Values from experiment

In the laboratory, Ba2FeMoO6 (I4/mmm, tetragonal double perovskite, equation-of-state fit to 4.7 GPa, B' = 4, 290 K) shows a bulk modulus of 190 GPa.

In the laboratory, Na (extrapolated to 0 K, 0 K) shows a bulk modulus of 7.5 GPa.